Experimental results

## Ga0.5In0.5P (film, random alloy (disordered group III sublattice))
Measured results
band gap: 1.91 eV

## AgNbO3
Measured results
band gap: 2.8 eV

## SnS (orthorhombic)
Measured results
band gap: 1.08 eV

## FeSi2 (Cmce, β, indirect, p-type, exciton binding energy of 12.6 meV assumed, optical absorption, 300 K)
Measured results
band gap: 0.78 eV

## ZnTe (F-43m, zincblende)
Measured results
band gap: 2.4 eV

## InP (cubic, p-type)
Measured results
band gap: 1.35 eV

## Ga0.5In0.5P (lattice-matched to GaAs)
Measured results
band gap: 1.9 eV

## HgCr2Se4 (Fd-3m, spinel, optical measurements, 78 K)
Measured results
band gap: 0.44 eV

## CdS (direct, 298 K)
Measured results
band gap: 2.48 eV

## AlN (film, wurtzite, 300 K)
Measured results
band gap: 6.03 eV

## As (orthorhombic, approximate, electrical gap, conductivity vs temperature)
Measured results
band gap: 0.3 eV

## Ga2O3 (β, stated as direct)
Measured results
band gap: 4.9 eV

## Pb5Sb8S17 (plagionite)
Measured results
band gap: 1.5 eV

## AlAs (indirect, 0 K)
Measured results
band gap: 2.22 eV

## Ce3Bi4Pt3 (transport gap, twice the activation energy, fitted above about 50 K, resistivity and Hall effect)
Measured results
band gap: 0.01 eV

## Al2O3 (α)
Measured results
band gap: 8.7 eV